{"formula": "Ca4Al2O7(SiO2)(H2O)12 (at 589 nm, hexagonal, along c)", "source": "experimental", "refractive index": 1.523}
{"formula": "RbFe(SO4)2(H2O)12 (at 431 nm, alum, relative to air, 280 to 293 K)", "source": "experimental", "refractive index": 1.497}
{"formula": "Ta2O5 (film, at 500 nm, ion-beam sputtered, average over graded film, slight suboxide content)", "source": "experimental", "refractive index": 2.1591}
{"formula": "K4CdCl6 (at 589 nm, least principal value)", "source": "experimental", "refractive index": 1.5906}
{"formula": "CaS2O6(H2O)4 (at 589 nm, rhombohedral, in the basal plane)", "source": "experimental", "refractive index": 1.5516}
{"formula": "HgS (at 2000 nm, rhombohedral, in the basal plane, 298 K)", "source": "experimental", "refractive index": 2.6305}
{"formula": "AlSb (F-43m, at 750 nm, zinc blende, close to bandgap wavelength)", "source": "experimental", "refractive index": 3.7}
{"formula": "CsBr (at 4000 nm, 298 K)", "source": "experimental", "refractive index": 1.668}
{"formula": "Pb5(VO4)3Cl (at 589 nm, vanadinite, least principal value)", "source": "experimental", "refractive index": 2.299}
{"formula": "Mn3(AsO4)2(H2O)4 (at 589 nm, sterlinghillite, minor Zn, Mg, Fe, in the basal plane)", "source": "experimental", "refractive index": 1.671}
{"formula": "Ca5(PO4)3OH (at 589 nm, hydroxylapatite, hexagonal)", "source": "experimental", "refractive index": 1.651}
{"formula": "FeO (at 590 nm)", "source": "experimental", "refractive index": 2.32}
{"formula": "InP (at photon energy near the band gap)", "source": "experimental", "refractive index": 3.4}
{"formula": "CaMgSi2O6 (C2/c, at 589 nm, diopside, least principal value)", "source": "experimental", "refractive index": 1.68}
{"formula": "KCl (Fm-3m, at 589 nm, sylvite)", "source": "experimental", "refractive index": 1.5}
{"formula": "SiC (at 589 nm, α, least principal value)", "source": "experimental", "refractive index": 2.65}
{"formula": "Pr2(SO4)3(H2O)8 (at 589 nm, monoclinic, middle principal value)", "source": "experimental", "refractive index": 1.549}
{"formula": "Na(NH4)(PO3)(OH)(H2O)4 (at 589 nm, stercorite, triclinic, single value)", "source": "experimental", "refractive index": 1.442}
{"formula": "NbSi2 (P6222, at 400 nm, C40, along c)", "source": "experimental", "refractive index": 2.553}
{"formula": "Ca3Al2(SiO4)3 (at 589 nm, grossular garnet, approximate)", "source": "experimental", "refractive index": 1.74}
{"formula": "KNO2 (R-3m, at 589 nm, in the basal plane)", "source": "experimental", "refractive index": 1.466}
{"formula": "Mg6Fe2(OH)16CO3(H2O)4 (at 589 nm, pyroaurite, trigonal, along c)", "source": "experimental", "refractive index": 1.543}
{"formula": "(CaSO4)3(Na2SO4)5(H2O)6 (at 589 nm, hydroglauberite, gamma' as observed on grains, greatest principal value)", "source": "experimental", "refractive index": 1.5}
{"formula": "HgS (at 10600 nm, trigonal (32), along c, 293 K)", "source": "experimental", "refractive index": 2.85}
{"formula": "ZnS (at 2000 nm)", "source": "experimental", "refractive index": 2.26}
{"formula": "LiGaO2 (at 1064 nm, least principal value)", "source": "experimental", "refractive index": 1.7131}
{"formula": "Sb2S3 (film, at 650 nm)", "source": "experimental", "refractive index": 2.5}
{"formula": "Mg2Al4Si5O18 (at 589 nm, cordierite, orthorhombic, greatest principal value)", "source": "experimental", "refractive index": 1.543}
{"formula": "Na2Ca8Al6O18 (at 589 nm, orthorhombic, greatest principal value)", "source": "experimental", "refractive index": 1.71}
{"formula": "K2Pt(CNS)6 (at 589 nm, in the basal plane)", "source": "experimental", "refractive index": 1.89}
{"formula": "RbMnCl3 (P63/mmc, at 643.3 nm, hexagonal, in the basal plane)", "source": "experimental", "refractive index": 1.6869}
{"formula": "Al2(PO4)F2(OH)(H2O)7 (Fddd, at 589 nm, fluellite, natural, Stenna Gwyn, middle principal value)", "source": "experimental", "refractive index": 1.49}